composition	heat capacity (experimental) [J/(mol K)]
Pt (fcc, 298 K)	25.89
Na2S2O3(H2O)5	409
ZnSe (300 K)	50.6
Rb	30.7
Ag2O (298 K)	66.3
Au (historical 1819 measurement)	24.6
Cu (fcc, oxygen-free copper, 293 K)	24.5
RhO (298 K)	48.16